Reported measurements

| composition | unit cell, lab-measured |
|---|---|
| Fe3S4 (greigite) | a = 9.881 Å |
| Th3Sb4 (body-centred cubic) | a = 9.353 Å |
| KFeF4 (orthorhombic, 298 K) | a = 7.59 Å |
| ErBa2Cu3O6.16 (tetragonal, annealed under vacuum at 450 C) | a = 3.854 Å, c = 11.796 Å |
| AlB2 (hexagonal) | a = 3.006 Å |
| Zr0.925Sc0.14Y0.01O2.075 (tetragonal t', pseudo-cubic (fluorite-type) cell, 300 K) | a = 5.088 Å, c = 5.126 Å |
| CoSO4 (β) | a = 5.192 Å, b = 7.856 Å, c = 6.53 Å |
| Ca2Al(OH)6I(H2O)1.3 | a = 5.75 Å, c = 8.8 Å |
| La1.85Ba0.15CuO4 (tetragonal, nominal O4, 298 K) | a = 3.784 Å, c = 13.285 Å |
| KMg3AlSi3O10(OH)2 (phlogopite 1M) | a = 5.31 Å, b = 9.21 Å |
| Bi1.6Fe0.4Ti2O7 (Fd-3m, powder, pyrochlore) | a = 10.333 Å |
| LaF3 (tysonite) | c = 7.354 Å |
| Pb3Te0.5Ga3Si2.5O14 (trigonal) | a = 8.373 Å, c = 5.073 Å |
| In2Mo15Se19 (rhombohedral In2Mo15Se19 type) | a = 9.69 Å, c = 58.1 Å |
| BaTiO3 (tetragonal perovskite (E2_1)) | a = 4 Å, c = 4.03 Å |
| Fe2Al3(AlSi5O18) (indialite, hexagonal (beryl type)) | a = 9.86 Å, c = 9.285 Å |
| Tl4S3 (β, synthetic) | a = 7.72 Å, b = 12.98 Å, c = 7.96 Å |
| C2.70FH0.22 (powder, first-stage, hexagonal) | a = 2.46 Å |
| MnNH4PO4(H2O) | a = 5.741 Å, b = 4.912 Å, c = 8.824 Å |
| Sr2CuO2F2 (fluorine content 2+δ) | a = 5.394 Å, b = 5.513 Å, c = 13.468 Å |
| CdS (film) | a = 4.15 Å, c = 6.75 Å |
| In3.33Mo15Se19 (P63/m, In3Mo15Se19 type) | a = 9.83 Å, c = 19.4 Å |
| YbNi2B2C (I4/mmm, 298 K) | c = 10.633 Å |
| Na3K6Ti2Al2Si8O26Cl3 (altisite, 293 K) | a = 10.363 Å, b = 16.31 Å, c = 9.132 Å |